[experimental] ZnO (P63mc, wurtzite, clamped (constant strain), along c): static permittivity = 9.03
[experimental] Sr3ZnTa2O9 (ceramic, at microwave frequency): static permittivity = 28
[experimental] I2 (orthorhombic, along b, 300 K): static permittivity = 3
[experimental] Ba4(La0.1Sm0.7Bi0.2)9.333Ti18O54 (ceramic, at microwave (GHz) frequency): static permittivity = 117